Laboratory data

KGaSnSe4 (γ, cubic, calculated from X-ray cell) | experimental | density 4.347 g/cm³
NaCl (cubic, 298 K) | experimental | density 2.17 g/cm³
Tl4Cu(Cu2(B18O28(OH)8))(H2O)10 (Amm2) | experimental | density 2.728 g/cm³
AmF4 (monoclinic, 298 K) | experimental | density 7.23 g/cm³
TiCl2 (P-3m1, powder, CdI2 type, high-temperature modification) | experimental | density 3.15 g/cm³
NaAl3(PO4)2(OH)4 (brazilianite, printed as specific gravity) | experimental | density 2.9 g/cm³
PbO2 (plattnerite) | experimental | density 9.64 g/cm³
K4Pb6(AsO4)4(SO4)2 (hexagonal, calculated from X-ray cell) | experimental | density 5.379 g/cm³
Pt0.899Ir0.101 (composition converted from weight percent) | experimental | density 21.53 g/cm³
Na4P2O7(H2O)10 (given as specific gravity) | experimental | density 1.82 g/cm³
CsBr (Pm-3m, CsCl structure) | experimental | density 4.456 g/cm³
ZnCO3 (298 K) | experimental | density 4.333 g/cm³
Sr0.5Ba0.5Nb2O6 (tetragonal (4mm)) | experimental | density 5.4 g/cm³
BeF2 (hexagonal quartz-like) | experimental | density 2.37 g/cm³
Hg3TeI4 (cubic, experimental; cell contents Hg2.48Te0.8I3.20) | experimental | density 7.03 g/cm³
MgCrO4(H2O)7 (orthorhombic) | experimental | density 1.69 g/cm³
PtSi (orthorhombic, 298 K) | experimental | density 12.4 g/cm³
Li3Sb (290 K) | experimental | density 3.21 g/cm³
CoGe1.5S1.5 (cubic, calculated from X-ray cell) | experimental | density 5.58 g/cm³
PbO (litharge) | experimental | density 9.14 g/cm³
Sr (293 K) | experimental | density 2.56 g/cm³
MgCl2 (chloromagnesite, 298 K) | experimental | density 2.325 g/cm³
Bi (rhombohedral) | experimental | density 9.798 g/cm³
AlB2 (hexagonal, X-ray density) | experimental | density 3.17 g/cm³